Laboratory data

EuBa2Cu3O6.98 (orthorhombic, 10 K) | measured | unit cell a = 3.836 Å, b = 3.897 Å, c = 11.682 Å
AlKP2O7 (FeNaP2O7 (I) type) | measured | unit cell a = 7.308 Å, b = 9.662 Å, c = 8.025 Å
K3H(TiO)4(GeO4)3(H2O)4 (powder, tetragonal pharmacosiderite type) | measured | unit cell a = 11.215 Å, c = 7.971 Å
Na2Cu(CO3)2(H2O)3 (chalconatronite) | measured | unit cell a = 13.72 Å, b = 6.12 Å, c = 9.7 Å
LiFe0.85Zn0.15SO4F (orthorhombic) | measured | unit cell a = 7.542 Å, b = 6.475 Å, c = 7.309 Å
Rb7Np6F31 (R-3) | measured | unit cell a = 15.24 Å, c = 10.62 Å
Na3(NO3)(SO4)(H2O) (darapskite) | measured | unit cell a = 10.571 Å, b = 6.917 Å, c = 5.189 Å
CuSe (P63/mmc, covellite type (B18)) | measured | unit cell a = 3.94 Å, c = 17.25 Å
FeS (P4/nmm, mackinawite) | measured | unit cell c = 5.038 Å
Mg7(PO4)2(OH)8 (raadeite) | measured | unit cell a = 5.25 Å, b = 11.647 Å, c = 9.655 Å
La0.5Nd0.5Ni3.55Co0.75Mn0.4Al0.3 | measured | unit cell a = 5.032 Å, c = 4.026 Å
SrZrO3 (Pm-3m, cubic perovskite, high-temperature phase, stable above 1360 K) | measured | unit cell a = 4.154 Å
AgGdSe2 (tetragonal, AgYbS2 type) | measured | unit cell a = 8.01 Å, c = 12.45 Å
CsMgF3 (P63/mmc, 6H) | measured | unit cell a = 6.04 Å, c = 14.45 Å
PbTaS3 (orthorhombic) | measured | unit cell a = 11.44 Å, b = 6.29 Å, c = 11.97 Å
Bi4Ti3O12 (bismuth layered perovskite, orthorhombic cell, 298 K) | measured | unit cell c = 32.84 Å